Measured properties

Q: What elastic constant C66 has been measured for Co2SiO4 (500 K)?
A: 62.8 GPa.

Q: What elastic constant C66 has been measured for TeO2 (tetragonal, 298 K)?
A: 66.14 GPa.

Q: What elastic constant C66 has been measured for La2CuO4 (297 K)?
A: 96.8 GPa.

Task: give the experimental result for MnF2 (P42/mnm, rutile, 300 K).
Answer: elastic constant C66 72.08 GPa

Q: What elastic constant C66 has been measured for Mg (P63/mmc, hcp, 298 K)?
A: 16.9 GPa.

Task: give the experimental result for CoSO4(H2O)7 (monoclinic, unique axis along z).
Answer: elastic constant C66 5.8 GPa

Task: give the experimental result for LiNbO3.
Answer: elastic constant C66 72.8 GPa

Q: What elastic constant C66 has been measured for SiO2 (alpha quartz)?
A: 39.88 GPa.

Task: give the experimental result for Mn2SiO4 (olivine, 298 K).
Answer: elastic constant C66 57.8 GPa

Task: give the experimental result for KAl3Si3O10(OH)2 (muscovite, treated as hexagonal).
Answer: elastic constant C66 67.8 GPa

Q: What elastic constant C66 has been measured for SrSO4 (celestite, 298 K)?
A: 26.6 GPa.

Q: What elastic constant C66 has been measured for Mg1.84Fe0.16SiO4 (olivine, olivine, 92% forsterite, 298 K)?
A: 79 GPa.

Q: What elastic constant C66 has been measured for CdSe (P63mc, wurtzite)?
A: 14.4 GPa.

Q: What elastic constant C66 has been measured for Cd (P63/mmc, hcp, 293 K)?
A: 37.6 GPa.

Task: give the experimental result for BaTiO3 (tetragonal 4mm).
Answer: elastic constant C66 113 GPa

Q: What elastic constant C66 has been measured for FeSiO3 (ferrosilite (orthorhombic pyroxene), 298 K)?
A: 49 GPa.

Task: give the experimental result for La3Ga5SiO14 (langasite).
Answer: elastic constant C66 42.21 GPa

Task: give the experimental result for Mg2GeO4 (olivine, 298 K).
Answer: elastic constant C66 71 GPa

Task: give the experimental result for NH4LiSO4 (II, 295.15 K).
Answer: elastic constant C66 15.86 GPa

Q: What elastic constant C66 has been measured for Mg1.826Fe0.162SiO4 (olivine, 298 K)?
A: 78.8 GPa.

Task: give the experimental result for Lu (P63/mmc, hcp, 198 K).
Answer: elastic constant C66 28.03 GPa

Task: give the experimental result for NH4LiSO4 (295.15 K).
Answer: elastic constant C66 15.86 GPa

Task: give the experimental result for BaTiO3 (perovskite, ferroelectric, constant electric field, 298 K).
Answer: elastic constant C66 127 GPa

Task: give the experimental result for La3Ga5SiO14 (P321, langasite).
Answer: elastic constant C66 42.3 GPa

Task: give the experimental result for Mn2SiO4 (600 K).
Answer: elastic constant C66 53.7 GPa

Task: give the experimental result for ZrSiO4 (I41/amd, zircon).
Answer: elastic constant C66 48.2 GPa

Task: give the experimental result for KAlSi3O8 (orthoclase, natural mineral, second of two data sets).
Answer: elastic constant C66 34.3 GPa